What is the band gap of NbRuSi? It has none, as it is a metal. For Nb3Tl, the band gap is zero. Lithium niobate is a wide-gap material with a band gap of around 4.0 eV. NbC0.5 is metallic, so its band gap is 0 eV.